Measured properties

- KI3 (298 K): formation enthalpy (experimental) -320.7 kJ/mol
- FeBr3 (298 K): formation enthalpy (experimental) -265.9 kJ/mol
- MnSO4(H2O)7 (mallardite, 298.15 K): formation enthalpy (experimental) -3139 kJ/mol
- RbI (298 K): formation enthalpy (experimental) -328.3 kJ/mol
- AgOCN: formation enthalpy (experimental) -95.4 kJ/mol
- CoFe2O4: formation enthalpy (experimental) -1087.8 kJ/mol
- NaH (fcc): formation enthalpy (experimental) -56.31 kJ/mol
- NbC (298 K): formation enthalpy (experimental) -134.9 kJ/mol
- PrO2 (298 K): formation enthalpy (experimental) -958 kJ/mol
- ZrH2 (298 K): formation enthalpy (experimental) -169 kJ/mol
- LiAlH4 (298.15 K): formation enthalpy (experimental) -116.3 kJ/mol
- PbSe: formation enthalpy (experimental) -102.93 kJ/mol